Reported measurements

- Am (hexagonal): unit cell (measured) a = 3.462 Å, c = 11.223 Å
- Gd2Fe17: unit cell (measured) a = 8.51 Å, c = 12.43 Å
- Al3Sc (cubic): unit cell (measured) a = 4.104 Å
- Zr4Al3 (Zr4Al3 type): unit cell (measured) a = 5.433 Å, c = 5.39 Å
- LaGa2 (P6/mmm, AlB2 type (C32)): unit cell (measured) a = 4.33 Å, c = 4.41 Å
- Nd2Ba6Na2(PO4)6F2 (P-6, apatite): unit cell (measured) a = 9.91 Å, c = 7.399 Å
- AlP (F-43m, powder, sphalerite, pulverized epitaxial film grown on GaP): unit cell (measured) a = 5.463 Å
- ZnIn2Se4 (tetragonal): unit cell (measured) a = 5.71 Å
- KInSn2S6 (trigonal, 100 K): unit cell (measured) a = 3.68 Å, c = 26.128 Å
- KMnGd3F12 (tetragonal): unit cell (measured) a = 8.101 Å, c = 11.534 Å
- Cu9Al4 (γ2, complex cubic): unit cell (measured) a = 8.704 Å
- Hg0.8V0.2Ba2Ca2Cu3O8.3 (1223, nominal composition): unit cell (measured) a = 3.863 Å, c = 15.652 Å
- SiO2 (powder, quartz, 297.95 K): unit cell (measured) a = 4.912 Å, c = 5.404 Å
- Pu2Ge3 (P6/mmm, pseudo AlB2 type, pseudo unit cell): unit cell (measured) a = 3.975 Å, c = 4.198 Å
- U (Im-3m, γ, bcc, high-temperature phase): unit cell (measured) a = 3.525 Å
- ThWB4 (ThMoB4 type): unit cell (measured) a = 7.487 Å, b = 9.681 Å, c = 3.739 Å